Measured properties

(Ca1.88Na0.79K0.35)(Mg1.84Mn0.05Fe2.47Al0.18Ti0.45)Al2Si6O23 (at 589 nm, kaersutite, least principal value) by measurement -> refractive index 1.7
PdCl2 (at 589 nm, monoclinic (?), middle principal value) by measurement -> refractive index 2.04
KHg(SCN)3 (at 589 nm, least principal value) by measurement -> refractive index 1.73
Ag2S2O6(H2O)2 (at 486 nm, orthorhombic, middle principal value) by measurement -> refractive index 1.6748
LiNbO3 (at 633 nm, trigonal (3m), along c) by measurement -> refractive index 2.2
InP (at 600 nm) by measurement -> refractive index 3.44
KH2PO4 (at 633 nm, tetragonal (-42m), in the basal plane) by measurement -> refractive index 1.5074
BaBe2Si2O7 (Pna21, at 589 nm, barylite, natural, Langban, least principal value) by measurement -> refractive index 1.691
YAlO3 (Nd-doped, along c) by measurement -> refractive index 1.909
CdSe (at 4000 nm, in the basal plane, 298 K) by measurement -> refractive index 2.4491
SiO2 (amorphous, film, at 193 nm) by measurement -> refractive index 1.56
GaAs (at 1064 nm) by measurement -> refractive index 3.47
Cu3(CO3)2(OH)2 (at 589 nm, azurite, greatest principal value) by measurement -> refractive index 1.838
PbCrO4 (at 671 nm, crocoite, greatest principal value) by measurement -> refractive index 2.66
Na2S2O3(H2O)5 (P21/c, at 589 nm, middle principal value) by measurement -> refractive index 1.5079
Te (at 10600 nm, trigonal (32), along c, 293 K) by measurement -> refractive index 6.25
LiNbO3 (at 643.85 nm, in the basal plane, 297.65 K) by measurement -> refractive index 2.2835
Na2CO3(H2O)10 (at 589 nm, natron, single listed index) by measurement -> refractive index 1.425
Si (diamond) by measurement -> refractive index 3.44
NaAl(SiO3)2 (at 589 nm, jadeite, mean refractive index) by measurement -> refractive index 1.65
Al2Si2O5(OH)4 (at 589 nm, kaolinite) by measurement -> refractive index 1.563
ZnO (P63mc, at 486.1 nm, zincite, along c) by measurement -> refractive index 2.081
SiO2 (amorphous, fibre cladding silica) by measurement -> refractive index 1.457
ZnS (film, at 1000 nm) by measurement -> refractive index 2.27